{"formula": "SrNdCrO4 (I4/mmm, K2NiF4 type, short bonds of elongated octahedron, for Cr-O)", "source": "measured", "bond length [Å]": 1.92}
{"formula": "LiAlSiO4 (P6422, β-eucryptite, average, for Al-O)", "source": "measured", "bond length [Å]": 1.738}
{"formula": "Ni2Mn1.372Fe0.02In0.608 (Fm-3m, L2_1, for Ni-Mn, 320 K)", "source": "measured", "bond length [Å]": 2.597}
{"formula": "NaNH2BH3 (Pbca, powder, for B-N, 298 K)", "source": "measured", "bond length [Å]": 1.56}
{"formula": "Mn2TiO4 (P4322, α, tetragonal distorted spinel, octahedral Ti site, for Ti-O, 298 K)", "source": "measured", "bond length [Å]": 2.03}
{"formula": "KIr(NO)Cl5(H2O) (equatorial Cl, average, for Ir-Cl)", "source": "measured", "bond length [Å]": 2.34}
{"formula": "Eu (Im-3m, bcc, for Eu-Eu, 298 K)", "source": "measured", "bond length [Å]": 3.989}
{"formula": "S (rhombohedral, within S6 molecule, for S-S)", "source": "measured", "bond length [Å]": 2.057}
{"formula": "TeI (α, trigonal pyramidal Te to terminal I, for Te-I)", "source": "measured", "bond length [Å]": 2.74}
{"formula": "Yb5Co4Ge10 (P4/mbm, Sc5Co4Si10 type, Co-Ge3 sites, shortest Co-Ge, for Co-Ge, 296 K)", "source": "measured", "bond length [Å]": 2.3232}
{"formula": "CaAl2Si2O8 (P-1, anorthite, mean of T1ooi site, for Si-O)", "source": "measured", "bond length [Å]": 1.616}
{"formula": "LiCaSn (hP9-LiCaSn type, shortest intralayer, for Li-Sn)", "source": "measured", "bond length [Å]": 2.939}
{"formula": "Dy (close-packed hexagonal, for Dy-Dy, 298 K)", "source": "measured", "bond length [Å]": 3.5}
{"formula": "Ce5Si3 (I4/mcm, Cr5B3 type, minimum Ce-Ce spacing, for Ce-Ce)", "source": "measured", "bond length [Å]": 3.33}
{"formula": "SiO2 (silicalite (monoclinic), average over sites, for Si-O)", "source": "measured", "bond length [Å]": 1.595}
{"formula": "Rb2Hg(CN)4 (R-3c, α, one of the four bonds, along the trigonal axis, for Hg-C)", "source": "measured", "bond length [Å]": 2.169}
{"formula": "Sr2NiTeO6 (distorted perovskite, for Te-O)", "source": "measured", "bond length [Å]": 1.905}
{"formula": "SiF4 (for Si-F)", "source": "measured", "bond length [Å]": 1.56}
{"formula": "UO2 (CaF2 type, for U-O)", "source": "measured", "bond length [Å]": 2.368}
{"formula": "Fe0.95Cu0.05NbO4 (P2/c, polycrystal, monoclinic, nominal composition, for Fe-O, 298 K)", "source": "measured", "bond length [Å]": 1.95}
{"formula": "Th3P4 (I-43d, Th3P4 type, longer set of four bonds, for Th-P)", "source": "measured", "bond length [Å]": 2.98}
{"formula": "LiMnPO4 (lithiophilite, shortest in octahedron, for Mn-O)", "source": "measured", "bond length [Å]": 2.13}
{"formula": "Na3Cr(OH)6Mo6O18(H2O)8 (P-1, average of 12 shortest Mo-O bonds, distorted octahedron, for Mo-O)", "source": "measured", "bond length [Å]": 1.705}
{"formula": "UO2(NO3)2(H2O)6 (water 3, H1, for O-H)", "source": "measured", "bond length [Å]": 0.95}
{"formula": "Ti (P63/mmc, A3 (hcp), shorter of two near-neighbour distances, for Ti-Ti, 298 K)", "source": "measured", "bond length [Å]": 2.896}
{"formula": "NaFe3B3Al6Si6O30F (mean Si-O distance in the silicate tetrahedra, for Si-O)", "source": "measured", "bond length [Å]": 1.618}
{"formula": "NH4HSO4 (S-O(8), one of two independent tetrahedra, for S-O)", "source": "measured", "bond length [Å]": 1.45}
{"formula": "ICl (α, longer of two intramolecular bonds, for I-Cl)", "source": "measured", "bond length [Å]": 2.44}
{"formula": "LiTaO3 (R3c, longer Ta-O bonds, for Ta-O)", "source": "measured", "bond length [Å]": 2.073}
{"formula": "KBr (Fm-3m, rock-salt, for K-Br, 288 K)", "source": "measured", "bond length [Å]": 3.293}
{"formula": "Yb2PdGe3 (P63/mmc, Lu2CoGa3 type, for Ge-Ge)", "source": "measured", "bond length [Å]": 2.44}
{"formula": "MnP4 (triclinic 6-layer (6L), metal-metal pair distance, one of two kinds, for Mn-Mn)", "source": "measured", "bond length [Å]": 2.923}